Q: What Curie temperature has been measured for ErRh4B4?
A: 0.93 K.

Q: What Curie temperature has been measured for Sm3Co11B4 (P6/mmm)?
A: 446 K.